Al2O3 (sapphire, microwave substrate, anisotropic) by measurement -> static permittivity 11.6
CaTi0.5Al0.25Ta0.25O3 (ceramic, at 8 GHz) by measurement -> static permittivity 41.4
Al2O3 (ceramic, at 10 kHz, 298 K) by measurement -> static permittivity 9.48
S (orthorhombic, at 170 Hz, along c) by measurement -> static permittivity 4.66
MgGa2O4 (Fd-3m, spinel, 1 kHz to 2 MHz, along [111]) by measurement -> static permittivity 11.7
CaTiO3 (ceramic, at 1 kHz) by measurement -> static permittivity 160
Ba3MgNb0.125Sb1.875O9 (ceramic, at 7.25 GHz) by measurement -> static permittivity 15
I2 (at 50 kHz to 10 MHz, along a, 298 K) by measurement -> static permittivity 6
Si (at 120-400 GHz, 300 K) by measurement -> static permittivity 11.68
SiO2 (quartz, free (constant stress), along c) by measurement -> static permittivity 4.6
NH4Br (solid, at 1 MHz, 293 K) by measurement -> static permittivity 7.1
CdSe (hexagonal, point group 6mm, clamped, in the basal plane) by measurement -> static permittivity 9.53
NiO (film, epitaxial film on AlGaN/GaN, along [111]) by measurement -> static permittivity 11.7
C (Fd-3m, film, diamond, CVD diamond coating, 45 MHz to 20 GHz) by measurement -> static permittivity 5.6
AlSb (F-43m, zincblende) by measurement -> static permittivity 11.22
ZnO (hexagonal, in the basal plane, 298 K) by measurement -> static permittivity 8.4